Cu3P (hexagonal) was studied experimentally, and its formation enthalpy equals -32 kcal/mol. VO2 (monoclinic, 298 K) was studied experimentally, and its formation enthalpy equals -170 kcal/mol. As measured, Li2BeF4 (298 K) is found to have a formation enthalpy of -544 kcal/mol. As measured, CrCl2(H2O)3 (pale blue form, 298 K) is found to have a formation enthalpy of -309 kcal/mol. Rb2SiO3 (298 K) was studied experimentally, and its formation enthalpy equals -365 kcal/mol. As measured, H3PO3 (relative to white phosphorus) is found to have a formation enthalpy of -232 kcal/mol. As measured, ReBr3 (298 K) is found to have a formation enthalpy of -40 kcal/mol. Na3UO4 was studied experimentally, and its formation enthalpy equals -484 kcal/mol. As measured, MoSi2 (listed as formation energy, 298 K) is found to have a formation enthalpy of -31 kcal/mol. As measured, MnSO4(H2O) (298 K) is found to have a formation enthalpy of -328 kcal/mol. As measured, CuCl (298 K) is found to have a formation enthalpy of -34 kcal/mol. Ni2Si (Pnma, δ, orthorhombic) was studied experimentally, and its formation enthalpy equals -34 kcal/mol. Al2O3 was studied experimentally, and its formation enthalpy equals -390 kcal/mol. As measured, MoO3 (298 K) is found to have a formation enthalpy of -174 kcal/mol. KMnO4 (291 K) was studied experimentally, and its formation enthalpy equals -193 kcal/mol. TiO2 (298 K) was studied experimentally, and its formation enthalpy equals -226 kcal/mol. FeS2 (298 K) was studied experimentally, and its formation enthalpy equals -42 kcal/mol. As measured, MnSiO3 (298 K) is found to have a formation enthalpy of -301 kcal/mol. As measured, VB (298 K) is found to have a formation enthalpy of -31 kcal/mol. As measured, As2O3 is found to have a formation enthalpy of -155 kcal/mol. Hg2Br2 (298 K) was studied experimentally, and its formation enthalpy equals -49 kcal/mol. As measured, Hg2I2 (yellow) is found to have a formation enthalpy of -29 kcal/mol. As measured, CaSO4 (soluble form β, 298 K) is found to have a formation enthalpy of -336 kcal/mol. LiO3(NH3)4 (298 K) was studied experimentally, and its formation enthalpy equals -135 kcal/mol.